InTeI was studied experimentally, and its melting point equals 475 °C.
As measured, Cd2B2S5 (incongruent) is found to have a melting point of 1061 °C.
TiBr4 was studied experimentally, and its melting point equals 38.5 °C.
Pd4Be3 was studied experimentally, and its melting point equals 1330 °C.